Reported measurements

composition	optical gap (measured) [eV]
ZnO (P63mc, film, wurtzite, doped with 3 wt.% In, direct, absorbance Tauc plot)	3.19
NiCr2O4 (Fd-3m, ceramic, spinel, direct-transition plot, UV-Vis absorption, 298 K)	1.8
Ba0.5Sr0.5Nb2O6 (indirect, with tail to 2.6 eV, photoelectrolysis quantum efficiency)	3.4
P (monolayer, phosphorene (black phosphorus), exciton PL peak, monolayer, photoluminescence peak, 263 K)	1.75
PdO	1.0
Cs2O (film, optical transmission)	2.0